Values from experiment

[measured] Ca2.5Th0.5Zr2Fe3O12 (garnet, relative to alpha-Fe, tetrahedral site T1, for Fe, 298 K): isomer shift = 0.248 mm/s
[measured] N2H6FeF5 (powder, relative to metallic iron at 293 K, for Fe, 200 K): isomer shift = 0.491 mm/s
[measured] Li3.59Ti2.83Fe0.13O7 (Pnma, ramsdellite, vs alpha-Fe; octahedral Fe(II), 15% subspectrum; electrochemically lithiated, for Fe): isomer shift = 0.95 mm/s
[measured] Cu2FeSnS4 (relative to BaSnO3 source, for Sn): isomer shift = 1.54 mm/s
[measured] FeOOH (for Fe, 77 K): isomer shift = 0.46 mm/s
[measured] SrFe3Cr9O19 (2b site, relative to Rh, paramagnetic, for Fe, 467 K): isomer shift = 0.03 mm/s
[measured] SnBr2 (relative to grey Sn, for Sn): isomer shift = 1.85 mm/s
[measured] Ba6Fe8S15 (relative to Fe metal, for Fe, 300 K): isomer shift = 0.47 mm/s
[measured] Al65Cu20Fe15 (film, icosahedral quasicrystal, relative to alpha-Fe at room temperature, effective value, for Fe, 298 K): isomer shift = 0.24 mm/s
[measured] Fe (Im-3m, α, bcc, relative to 57Co:Rh source at ambient temperature, for Fe, 298 K): isomer shift = -0.11 mm/s
[measured] Ba0.15La0.85CoO3 (relative to Fe metal; low-energy line, low-spin trivalent and tetravalent sites, for Fe, 719 K): isomer shift = -0.07 mm/s
[measured] Eu0.94Mo6S8 (relative to EuF3, for Eu, 0.55 K): isomer shift = -11 mm/s
[measured] Na4Fe(CN)6(H2O)10 (57Fe, against alpha-Fe at 300 K, for Fe): isomer shift = -0.0553 mm/s
[measured] MgO (Fe(III) impurity in MgO, relative to alpha-Fe, for Fe): isomer shift = 0.34 mm/s
[measured] Os (36.2 keV line of 189Os, relative to 189Ir metal source, for Os): isomer shift = -0.41 mm/s
[measured] Cs4Sb2Cl12 (Sb(III) site, relative to BaSnO3, for Sb, 77 K): isomer shift = -18.88 mm/s